Values from experiment

- Ce (293 K): density (experimental) 6730 kg/m³
- Mo (>99% purity): density (experimental) 10220 kg/m³
- InAs (cubic -43m): density (experimental) 5672 kg/m³
- CO (solid, solid cryogen): density (experimental) 1030 kg/m³
- Co (approximate): density (experimental) 8904 kg/m³
- SrBr2(H2O)6 (298 K): density (experimental) 2386 kg/m³
- CrB (tetragonal): density (experimental) 6200 kg/m³
- Na2SO4(H2O)10 (solid): density (experimental) 1485 kg/m³
- H2O (ice, solid near melting temperature): density (experimental) 917 kg/m³
- Li2SO4 (monoclinic, 298 K): density (experimental) 2221 kg/m³
- Ni (fcc): density (experimental) 8880 kg/m³
- Zn (293 K): density (experimental) 7130 kg/m³
- Li2O (theoretical density, 298 K): density (experimental) 2010 kg/m³
- Eu (polycrystal, 500 K): density (experimental) 5155 kg/m³
- Ta5Si3 (P63/mcm, hexagonal): density (experimental) 13060 kg/m³
- Fe: density (experimental) 7830 kg/m³
- B4C (ceramic, hot pressed, bulk density): density (experimental) 2510 kg/m³
- MoSi2 (tetragonal): density (experimental) 6240 kg/m³
- Si3N4 (ceramic, cutting tool ceramic, 293 K): density (experimental) 3200 kg/m³
- Cu (298 K): density (experimental) 8970 kg/m³
- MgO(Al2O3)2.61 (spinel): density (experimental) 3619 kg/m³
- Mg (293 K): density (experimental) 1738 kg/m³
- ZnBr2 (298 K): density (experimental) 4201 kg/m³
- Sn (α (grey tin), cubic): density (experimental) 5769 kg/m³